Forbidden gap
- KNiF₃: 6.2 eV
- KEuGeS₄: 1.71 eV